Laboratory data

Measurements on GaP (Gamma valley) yield a smallest direct gap of 2.9 eV.

By experiment, one obtains for WSe2 (2H, A exciton transition energy, exciton binding not added, 77 K) a smallest direct gap of 1.71 eV.